Nb2Be17 is a metal (Eg = 0 eV). The bandgap of Be22Mo is 0 eV, as it is metallic.